Reported measurements

formula, source, refractive index
"Pb3(PO4)2 (at 589 nm, least principal value)", measured, 1.9364
"Ge (infrared, long-wavelength limit, 300 K)", measured, 4
CsI (Tl-doped scintillator), measured, 1.8
"Sr5(PO4)3F (at 589 nm, hexagonal, along c)", measured, 1.619
"InP (at 619.9 nm, 740 K)", measured, 3.6495
"Rb2Mg(CrO4)2(H2O)6 (at 589 nm, greatest principal value)", measured, 1.6435
Tb2O3 (at 589 nm), measured, 1.964
"Cr (film, at 582 nm)", measured, 3.22
"Ca2FeSi2O7 (at 589 nm, ferroåkermanite, along c)", measured, 1.673
"KBr (at 25000 nm, approximate value, 295 K)", measured, 1.463
"Al(OH)3 (at 589 nm, gibbsite, greatest principal value)", measured, 1.595
"Al2O3 (long-wavelength electronic limit n_inf, extrapolated, in the basal plane)", measured, 1.7555
"C (Fd-3m, diamond, compared with film at 600-700 nm)", measured, 2.41
"KLa(SO4)2(H2O) (P21/c, at 488 nm, least principal value, 298 K)", measured, 1.555
"K2Sr(SO4)2 (at 589 nm, kalistrontite, along c)", measured, 1.549
"V2O5 (at 589 nm, middle principal value)", measured, 2.55